Reported measurements

Task: give the experimental result for KI (Fm-3m, rock salt, 295 K).
Answer: Grüneisen parameter 1.439

Q: What Grüneisen parameter has been measured for Te (298 K)?
A: 0.92.

Task: give the experimental result for LiF (283 K).
Answer: Grüneisen parameter 1.58

Q: What Grüneisen parameter has been measured for Ca3Al2Si3O12 (Ia-3d, grossular (garnet))?
A: 1.04.

Q: What Grüneisen parameter has been measured for KBr (Fm-3m, NaCl structure, low-temperature limit (T to 0 K))?
A: 0.29.

Q: What Grüneisen parameter has been measured for Ar (solid, approximate, at the melting point, 80 K)?
A: 2.4.

Task: give the experimental result for CaO.
Answer: Grüneisen parameter 1.31

Q: What Grüneisen parameter has been measured for RbI (Fm-3m, NaCl structure)?
A: 1.56.

Task: give the experimental result for Na (from measured expansion, compressibility, heat capacity, 298 K).
Answer: Grüneisen parameter 1.25

Task: give the experimental result for Cu (Fm-3m, fcc).
Answer: Grüneisen parameter 1.96

Q: What Grüneisen parameter has been measured for RbI (Fm-3m, rock salt, 295 K)?
A: 1.487.

Task: give the experimental result for Cu (Fm-3m, fcc).
Answer: Grüneisen parameter 2.14

Q: What Grüneisen parameter has been measured for Cr (bcc)?
A: 0.9.

Task: give the experimental result for KNiF3 (Pm-3m, perovskite, 298 K).
Answer: Grüneisen parameter 1.386

Q: What Grüneisen parameter has been measured for LiF (Fm-3m, NaCl structure)?
A: 1.63.

Q: What Grüneisen parameter has been measured for MgAl2O4 (Fd-3m, spinel, natural ordered spinel, 723 K)?
A: 1.28.

Q: What Grüneisen parameter has been measured for Cu?
A: 1.96.

Task: give the experimental result for K (heat capacity taken from Debye model, 298 K).
Answer: Grüneisen parameter 1.65

Task: give the experimental result for Mg1.8Fe0.2SiO4 (olivine, 1000 K).
Answer: Grüneisen parameter 1.11

Task: give the experimental result for NaBr (Fm-3m, NaCl structure, high-temperature limit).
Answer: Grüneisen parameter 1.55

Task: give the experimental result for Sb (298 K).
Answer: Grüneisen parameter 1.18

Task: give the experimental result for C (Fd-3m, diamond).
Answer: Grüneisen parameter 0.96

Q: What Grüneisen parameter has been measured for MgO (293 K)?
A: 1.5.

Task: give the experimental result for CsCl.
Answer: Grüneisen parameter 1.97